Consider NaSn0.5Fe0.5S2, which has a band gap of 1.5 eV.

How wide is the band gap in Ag2HgSnS4? It's around 1.38 eV.